Laboratory data

compound & method & thermal conductivity [W/(m K)] \\
\hline
CaGdAlO4 (Yb-doped) & experiment & 6.6 \\
Fe0.879Si0.121 (polycrystal, Fe-6.5 wt% Si, rapidly quenched ribbon, 304 K) & experiment & 18.8 \\
Re (1273 K) & experiment & 46 \\
Ag (99%+ purity, 293 K) & experiment & 456 \\
UN (2000 K) & experiment & 30.9 \\
Cu (400 K) & experiment & 395 \\
Al (99.996% purity, 298 K) & experiment & 235.2 \\
Au (293 to 373 K) & experiment & 297 \\